Experimental results

## Rh1.2Co0.8MnSn (Fm-3m, L2_1 Heusler)
Experimental results
unit cell: a = 6.148 Å